{"formula": "Co2GeO4 (Fd-3m, spinel)", "source": "lab-measured", "Curie-Weiss temperature [K]": 90}
{"formula": "Co2AlO4 (Fd-3m, spinel)", "source": "lab-measured", "Curie-Weiss temperature [K]": -30}
{"formula": "UBe13 (Fm-3c, NaZn13 type)", "source": "lab-measured", "Curie-Weiss temperature [K]": -70}
{"formula": "Ba3NbFe3Si2O14 (P321)", "source": "lab-measured", "Curie-Weiss temperature [K]": -180}
{"formula": "KMnF4", "source": "lab-measured", "Curie-Weiss temperature [K]": -15}
{"formula": "NiCl2 (layered hexagonal)", "source": "lab-measured", "Curie-Weiss temperature [K]": 68.2}
{"formula": "MnGeO3 (R-3, ilmenite, fit above 300 K)", "source": "lab-measured", "Curie-Weiss temperature [K]": -245}
{"formula": "VI2", "source": "lab-measured", "Curie-Weiss temperature [K]": -143}
{"formula": "CsCoF3 (R-3m)", "source": "lab-measured", "Curie-Weiss temperature [K]": -62}
{"formula": "Tb0.4Dy0.6Al2", "source": "lab-measured", "Curie-Weiss temperature [K]": 84}
{"formula": "Fe0.076Au0.924 (approximate, spin-glass alloy)", "source": "lab-measured", "Curie-Weiss temperature [K]": 4}
{"formula": "DyH2 (polycrystal)", "source": "lab-measured", "Curie-Weiss temperature [K]": -16}
{"formula": "Dy6Mn23", "source": "lab-measured", "Curie-Weiss temperature [K]": 25}
{"formula": "Dy (in the basal plane)", "source": "lab-measured", "Curie-Weiss temperature [K]": 169}
{"formula": "Eu1.005O (Eu-rich, metallic, approximate composition, second sample)", "source": "lab-measured", "Curie-Weiss temperature [K]": 83}
{"formula": "ErBa2Cu3O6.5 (superconducting, Tc 72 K, oxygen content approximate, fit above 100 K)", "source": "lab-measured", "Curie-Weiss temperature [K]": -13.3}
{"formula": "GdCoO3 (powder, fit below 370 K)", "source": "lab-measured", "Curie-Weiss temperature [K]": -3}
{"formula": "Tm (polycrystal)", "source": "lab-measured", "Curie-Weiss temperature [K]": 32}
{"formula": "CeIrSi3 (I4mm, BaNiSn3 type, along [100])", "source": "lab-measured", "Curie-Weiss temperature [K]": -186}
{"formula": "CsMnCrF6 (Fd-3m, RbNiCrF6 type)", "source": "lab-measured", "Curie-Weiss temperature [K]": -66.5}
{"formula": "Fe0.28TaS2 (in the basal plane)", "source": "lab-measured", "Curie-Weiss temperature [K]": 30}
{"formula": "MnS (P63mc, γ, B4)", "source": "lab-measured", "Curie-Weiss temperature [K]": -932}
{"formula": "CoCr2O4 (spinel)", "source": "lab-measured", "Curie-Weiss temperature [K]": -650}
{"formula": "KMn0.74Ni0.26F3", "source": "lab-measured", "Curie-Weiss temperature [K]": -135}
{"formula": "(Gd0.02Y0.98)2Ti2O7 (Fd-3m, pyrochlore)", "source": "lab-measured", "Curie-Weiss temperature [K]": -0.9}
{"formula": "Co0.2Zn0.8O (from Curie-Weiss susceptibility)", "source": "lab-measured", "Curie-Weiss temperature [K]": -68}
{"formula": "Dy2Ti2O7 (Fd-3m, pyrochlore)", "source": "lab-measured", "Curie-Weiss temperature [K]": 0.5}
{"formula": "Tb5Si3Ge (Pnma, polycrystal, Gd5Si4 type)", "source": "lab-measured", "Curie-Weiss temperature [K]": 205.4}
{"formula": "LiV2O4 (metallic state)", "source": "lab-measured", "Curie-Weiss temperature [K]": -37}
{"formula": "Na2NiFeF7 (weberite type)", "source": "lab-measured", "Curie-Weiss temperature [K]": -50}
{"formula": "CeNi5 (Haucke phase)", "source": "lab-measured", "Curie-Weiss temperature [K]": -90}
{"formula": "NdMnSi2 (Cmcm, TbFeSi2 type)", "source": "lab-measured", "Curie-Weiss temperature [K]": 460}